ZnSnAs2's forbidden gap is about 0.7 eV. SrRbFe4As4 is a metal, with no forbidden gap.